Experimental results

formula, source, thermal conductivity [W/(m K)]
"Nb2SnC (211 MAX phase, 300 K)", measured, 17
Mg (293 K), measured, 154.1